Reported measurements

BaUF6 (P-3c1, LaF3 type) | experimental | unit cell a = 7.4 Å, c = 7.48 Å
HgGa2Te4 (tetragonal defect chalcopyrite type) | experimental | unit cell a = 6 Å
ZnLiN (F-43m, C1_b, ordered) | experimental | unit cell a = 4.88 Å
Pb4Sb6S13 (robinsonite, triclinic) | experimental | unit cell b = 17.62 Å
Nd2Ni5B4 (298 K) | experimental | unit cell a = 9.78 Å, b = 5.1 Å
SrCO3 (strontianite) | experimental | unit cell a = 5.11 Å, b = 8.42 Å, c = 6.03 Å
HgBa2CaCu2O6 (tetragonal 1212) | experimental | unit cell a = 3.86 Å, c = 12.6 Å
Cs3Nd(CrO4)3 | experimental | unit cell a = 27.8 Å, b = 10.36 Å, c = 10.45 Å
PbTl2P4O12 (I-4) | experimental | unit cell a = 7.59 Å, c = 10.36 Å
InTeCl (monoclinic) | experimental | unit cell b = 14.06 Å
K2SeO4 (phase II, orthorhombic Pnam) | experimental | unit cell a = 7.66 Å, b = 10.47 Å, c = 6 Å
Na2H2Mg5Si8O22F2 (amphibole) | experimental | unit cell a = 9.65 Å, b = 17.92 Å, c = 5.27 Å
(NH4)3Rh(NO2)6 | experimental | unit cell a = 10.91 Å
Ni3Pb2S2 (rhombohedral (shandite)) | experimental | unit cell a = 5.59 Å
Nb3Os (arc-melted, annealed and quenched) | experimental | unit cell a = 5.14 Å
ThNI (P4/nmm, PbFCl type) | experimental | unit cell a = 4.11 Å, c = 9.24 Å
Al9Cu8Nd2 (R-3m, Th2Zn17 type) | experimental | unit cell a = 8.7 Å, c = 12.44 Å
MgCl2(H2O)6 (MgCl2·6H2O type, monoclinic) | experimental | unit cell a = 9.86 Å, b = 7.11 Å, c = 6.07 Å
Ca3Al6Si18O48(H2O)16 (epistilbite) | experimental | unit cell b = 17.72 Å, c = 10.21 Å
Mn1.2Fe1.8O4 (Fd-3m, spinel, coexisting with wustite, quenched from 1000 C) | experimental | unit cell a = 8.52 Å
NdB6 (polycrystal) | experimental | unit cell a = 4.13 Å
Fe (Fm-3m, γ (ccp), 1663 K) | experimental | unit cell a = 3.69 Å
Zn2HP3O10(H2O)6 | experimental | unit cell b = 10.66 Å, c = 8.39 Å
AgHgSI (high-temperature orthorhombic) | experimental | unit cell c = 7.07 Å
Li1.04Ni0.5Co0.2Mn0.3O2 (R-3m, powder) | experimental | unit cell a = 2.87 Å, c = 14.25 Å
H2MnAl(PO4)2(OH)(H2O)6 (sinkankasite) | experimental | unit cell a = 9.58 Å, b = 9.79 Å, c = 6.88 Å
CuGaSe2 (I-42d, film, chalcopyrite, 298 K) | experimental | unit cell a = 5.64 Å, c = 10.99 Å
AgAuZn2 (Fm-3m, L2_1 Cu2MnAl type, slow cooled to room temperature) | experimental | unit cell a = 6.3 Å
Yb2SiO5 (RE2[SiO4]O structure type B, B2/b setting, unique axis c) | experimental | unit cell a = 14.28 Å, b = 10.28 Å, c = 6.65 Å
Cu3As (β-domeykite, hexagonal) | experimental | unit cell c = 7.25 Å
HgGa2S4 (I-4, defect chalcopyrite, 298 K) | experimental | unit cell a = 5.51 Å, c = 10.23 Å
UO3 (α) | experimental | unit cell a = 3.96 Å, b = 6.86 Å, c = 4.17 Å